Measured properties

When Pb(Ti0.46Zr0.54)O3 (ceramic, perovskite, rhombohedral, poled, clamped (constant strain), perpendicular to poling axis, in the basal plane) is measured, the static permittivity is 504. When CaO (at 1 kHz and 10 kHz, 273 K) is measured, the static permittivity is 12.01. When Ba4La2.8Sm4.6667Bi1.8667Ti18O54 (ceramic, microwave frequency) is measured, the static permittivity is 124.5. Researchers measured BeO (ceramic, at MHz frequency) and found that its static permittivity is 6.5. When BeO (substrate material) is measured, the static permittivity is 6.7. Researchers measured TiO2 (ceramic, at about 4 GHz) and found that its static permittivity is 100. Researchers measured Ca(Li0.25Nb0.75)O3 (ceramic, orthorhombic perovskite, microwave frequency, oxygen written as O3-delta, sintered at 1275 C) and found that its static permittivity is 26. When Sc2O3 (cubic) is measured, the static permittivity is 13. When CaSO4(H2O)2 (gypsum, at 300 MHz, principal value K2, along b) is measured, the static permittivity is 5.1. Researchers measured TiO2 (P42/mnm, rutile, along c) and found that its static permittivity is 173. Researchers measured CaNb2O6 (component 11, at 5-500 kHz, 298 K) and found that its static permittivity is 22.8. When BaSO4 (barite, along c) is measured, the static permittivity is 8.2. When Na0.376Bi0.376Ba0.048Sr0.2TiO3 (ceramic, perovskite, at 1 kHz) is measured, the static permittivity is 2711. When CaGa2S4 (Fddd, orthorhombic) is measured, the static permittivity is 15. Researchers measured ZnS (F-43m, zincblende, clamped and unclamped) and found that its static permittivity is 8.3. When Al2O3 (amorphous, film, ALD film from Al(CH3)3 and H2O) is measured, the static permittivity is 7. When Zn2SiO4 (ceramic, willemite, at microwave frequency) is measured, the static permittivity is 6.6. Researchers measured Li2SO4(H2O) (tensor component 11, along a, 298 K) and found that its static permittivity is 5.6. When CaZnP2O7 (ceramic, microwave frequency) is measured, the static permittivity is 7.56. Researchers measured Pb0.95Sr0.05(Zr0.53Ti0.47)O3 (ceramic, eps33 at constant stress, poled ceramic, 298 K) and found that its static permittivity is 1002. When AlN (ceramic, substrate ceramic, at 1 MHz) is measured, the static permittivity is 8.8. When LaAlO3 (amorphous, film, at 1 MHz, MOCVD film on Pt) is measured, the static permittivity is 24.8. When Sr2AlNbO6 (ceramic, microwave frequency) is measured, the static permittivity is 31. When Pb0.92La0.08(Zr0.8Ti0.2)0.98O3 (ceramic, fired at 1320 C, after 4 kV/mm DC treatment, 298 K) is measured, the static permittivity is 2592.